## SrBa7Al16Si30 (1e+21 carriers per cm³, 298 K)
Lab-measured results
thermal conductivity: 2.3 W/(m K)